Values from experiment

- HfO2 (film): breakdown field (measured) 4 MV/cm